Experiment gives AgInSe2 (I-42d, chalcopyrite) a unit cell of a = 6.1 Å, c = 11.68 Å. Experiment gives NiTi (B19') a unit cell of b = 4.12 Å. Experiment gives CsHgCl3 (perovskite, distorted perovskite, multiple cell) a unit cell of a = 10.88 Å, b = 10.88 Å, c = 10.88 Å. Experiments find that In (A6) has a unit cell of a = 4.598 Å, c = 4.947 Å. Experiments find that (Mg0.85Fe0.15)2SiO4 (Fd-3m, spinel) has a unit cell of a = 8.11 Å. Experiment gives CoRh2O4 (Fd-3m, spinel, quenched from 1273 K) a unit cell of a = 8.501 Å. Experiments find that YbRh2Ge2 (I4/mmm, CeAl2Ga2 type) has a unit cell of a = 4.062 Å, c = 10.065 Å. Experiment gives Cr(HP2O7)(NH3)3(H2O)(H2O)2 (mer isomer) a unit cell of a = 7.825 Å, b = 10.107 Å, c = 15.322 Å. Experiments find that TlSrLaCuO5 (P4/mmm, powder, 1021 type, oxygen content 5+delta) has a unit cell of a = 3.78 Å, c = 8.893 Å. Experiments find that TiNi (Pm-3m, CsCl type) has a unit cell of a = 3.019 Å. Experiments find that GdB2 (P6/mmm, AlB2 type, high-pressure synthesis) has a unit cell of a = 3.315 Å, c = 3.936 Å. Experiment gives Mg3.5Al9Si1.5O20 (sapphirine 2M, natural crystal, P21/a setting) a unit cell of a = 11.266 Å, b = 14.401 Å, c = 9.929 Å. Experiment gives HgS (F-43m, zincblende, 298 K) a unit cell of a = 5.841 Å. Experiment gives CoP (B31 (MnP type)) a unit cell of a = 5.59 Å, b = 5.07 Å, c = 3.27 Å. Experiments find that CuSeO3 (form II) has a unit cell of a = 5.962 Å, b = 7.01 Å, c = 12.24 Å. Experiment gives Na2Co(SCN)4(H2O)8 (P42/n, julienite) a unit cell of a = 19 Å, c = 5.47 Å. Experiment gives NiSe1.20 (P63/mmc, powder, NiAs type, 293 K) a unit cell of a = 3.624 Å, c = 5.295 Å. Experiment gives KCrO3Cl (powder) a unit cell of a = 7.79 Å, b = 7.5 Å, c = 7.8 Å. Experiments find that Mg3(PO4)2 (powder, metastable lacunary olivine, monoclinic, P21/b setting, unique axis c) has a unit cell of a = 5.911 Å, b = 10.214 Å, c = 4.734 Å. Experiments find that KFe3(SO4)2(OH)6 (R-3m, jarosite, along a) has a unit cell of a = 7.315 Å. Experiments find that Rb2MnCl4 (I4/mmm, powder, K2NiF4 type) has a unit cell of c = 16.172 Å. Experiment gives PrAs (Fm-3m, NaCl type) a unit cell of a = 6.009 Å. Experiment gives Cu(NH3)4(CuBr2)2 (I4/mmm) a unit cell of a = 10.37 Å, c = 5.713 Å. Experiment gives KCl (0.24% Mn2+ doped, after annealing at 240 C and K4MnCl6 precipitation) a unit cell of a = 6.291 Å. Experiments find that SrSnP (P4/nmm, NbCrN type) has a unit cell of a = 4.345 Å, c = 8.942 Å. Experiments find that Tm6Co2Ga (Ho6Co2Ga type) has a unit cell of a = 9.228 Å, b = 9.281 Å, c = 9.738 Å. Experiment gives ZnGeP2 a unit cell of c = 10.715 Å. Experiment gives LaF3 (powder, tysonite) a unit cell of a = 7.184 Å. Experiment gives Na7Np6F31 (R-3, powder, rhombohedral, hexagonal axes) a unit cell of a = 14.64 Å, c = 9.785 Å. Experiments find that KLaSiO4 (hexagonal) has a unit cell of a = 11 Å, c = 8.98 Å. Experiments find that Cu2CdGeSe4 (β, orthorhombic) has a unit cell of a = 8.088 Å. Experiments find that B4C (rhombohedral) has a unit cell of a = 5.6 Å, c = 12.1 Å.